Values from experiment

MoTe2 (P63/mmc, 2H (α)) was studied experimentally, and its density equals 7.8 g/cm³.
As measured, Au0.744Cu0.256 (298 K) is found to have a density of 17 g/cm³.
As measured, Ag is found to have a density of 11 g/cm³.
As measured, C (P63/mmc, graphite, specific gravity) is found to have a density of 2.2 g/cm³.
As measured, Sc2S3 is found to have a density of 2.9 g/cm³.
Ta3B4 (Immm, D7b) was studied experimentally, and its density equals 14 g/cm³.
As measured, RbI (Fm-3m, rock-salt) is found to have a density of 3.6 g/cm³.
As measured, OHg2NH2OH is found to have a density of 7.4 g/cm³.
Sm2SiO4Te (monoclinic, calculated from X-ray cell, 153 K) was studied experimentally, and its density equals 6.5 g/cm³.
SiO2 (α-tridymite, orthorhombic) was studied experimentally, and its density equals 2.3 g/cm³.
Na2Sb2(SO4)4 (277 K) was studied experimentally, and its density equals 3.2 g/cm³.
As measured, CrB2 is found to have a density of 5.1 g/cm³.
As measured, Fe3Al2(SiO4)3 (Ia-3d, garnet, approximate, natural mineral) is found to have a density of 4.2 g/cm³.
Ce (cubic, 298 K) was studied experimentally, and its density equals 6.9 g/cm³.
As measured, FeSiO3 (clinoferrosilite, 298 K) is found to have a density of 4.1 g/cm³.
As measured, N2H5ClO4 (solid) is found to have a density of 1.9 g/cm³.
RbMnCl3(H2O)2 (P-1, β, 293 K) was studied experimentally, and its density equals 2.6 g/cm³.
As measured, LiTaO3 (trigonal, 298 K) is found to have a density of 7.5 g/cm³.
As measured, Ni3C is found to have a density of 7.8 g/cm³.
Bi2S3 (bismuthinite) was studied experimentally, and its density equals 6.8 g/cm³.
Cs (293 K) was studied experimentally, and its density equals 1.9 g/cm³.
As measured, K2S5O6(H2O)1.5 is found to have a density of 2.1 g/cm³.
As measured, Gd2Si2O7 (powder, type E (orthorhombic), 293 K) is found to have a density of 5.4 g/cm³.
As measured, Ca3Al2(SiO4)3 (grossular) is found to have a density of 3.6 g/cm³.